Measured properties

formula & method & bulk plasmon energy [eV] \\
\hline
B (R-3m, β-rhombohedral) & experiment & 24 \\
B (amorphous) & experiment & 22.7 \\